Experimental results

According to lab measurements, NiSi (298 K) has a formation enthalpy of -90 kJ/mol.

According to lab measurements, HgI2 (red, 298.15 K) has a formation enthalpy of -105 kJ/mol.

According to lab measurements, HgCl2 (orthorhombic, 298.15 K) has a formation enthalpy of -229 kJ/mol.

According to lab measurements, FeCr2O4 (298 K) has a formation enthalpy of -1460 kJ/mol.